Measured properties

[lab-measured] ZnO (P63mc, zincite, mean coefficient on heating, labelled alpha-1000; bulk linear, not along one axis): linear thermal expansion coefficient = 6.8 10⁻⁶/K
[lab-measured] BaWO4 (I41/a, powder, scheelite, along c, 303 K): linear thermal expansion coefficient = 18.35 10⁻⁶/K
[lab-measured] HgI2 (along a): linear thermal expansion coefficient = 11 10⁻⁶/K
[lab-measured] LiAlSiO4 (β-eucryptite, along a, 296 to 920 K): linear thermal expansion coefficient = 8.6 10⁻⁶/K